Values from experiment

When CaAl2Si4O12(H2O)4 (at 589 nm, laumontite, fully hydrated natural mineral, least principal value) is measured, the refractive index is 1.5.

When CaF2 (Fm-3m, at 589 nm, fluorite, green synthetic crystal, probably doped) is measured, the refractive index is 1.4.

When MgO (film, at 550 nm, substrate at 300 C during deposition) is measured, the refractive index is 1.7.

Researchers measured Ca5(PO4)3F (at 688 nm, fluorapatite, natural crystal, along c) and found that its refractive index is 1.6.